Reported measurements

composition & method & thermal conductivity [W/(m K)] \\
\hline
Au (annealed, 273 to 373 K) & experiment & 293 \\
SiC (ceramic, highest measured for ceramic, 298 K) & experiment & 270 \\